composition, source, density [g/cm³]
FeO(OH), experimental, 4.26
"CeAl3(PO4)2(OH)6 (R-3m, florencite, X-ray density)", experimental, 3.73
"MnTi2O4 (Fd-3m, spinel)", experimental, 4.48
H2S (78 K), experimental, 1.217
"LiSrAlF6 (P-31c, trigonal, 300 K)", experimental, 3.45
InP (given as specific gravity), experimental, 4.8
"Nb2O5 (I4/mmm, M)", experimental, 4.4
"Cr5Si3 (I4/mcm, tetragonal)", experimental, 5.84
"Ba (Im-3m, bcc, 293 K)", experimental, 3.59
Pb (given as specific gravity), experimental, 11.33
"Fe3O4 (inverse spinel, bulk value)", experimental, 5.197
"NbN (fcc, from lattice parameter)", experimental, 8.41
"Li3PO4 (Pmn21, lithiophosphate, calculated from lattice constants)", experimental, 2.479
CaHPO4(H2O)2 (brushite), experimental, 2.328
(NH4)2CrO4 (monoclinic), experimental, 1.886
"MnCl2 (R-3m, scacchite, 298 K)", experimental, 2.988
"RbFeS2 (C2/c, X-ray density)", experimental, 3.21
"LiPr(SO4)2 (P21/c, monoclinic)", experimental, 3.57
KI (273 K), experimental, 3.1265
BaCl2, experimental, 3.885
"RhSi (Pm-3m, B2)", experimental, 8.4
"As (A7, 293 K)", experimental, 5.72
"Np (Im-3m, γ, bcc, 873 K)", experimental, 18
BaF2 (195 K), experimental, 4.912
"Ag (film, electrodeposited from cyanide bath)", experimental, 10.502
"FeSbBiS4 (garavellite, X-ray density for ideal formula)", experimental, 5.64
CsClO4 (277 K), experimental, 3.33
"Ca(UO2)2(AsO4)2(H2O)8 (uranospinite, natural, water content varies with humidity)", experimental, 3.45
Ag (initial density of shock-compression sample), experimental, 10.49
"Sr0.98AlEu0.02Si4N7 (α, orthorhombic, calculated from lattice parameters)", experimental, 3.508
Li2S (cubic), experimental, 1.66
"Re (hcp, 293 K)", experimental, 21.02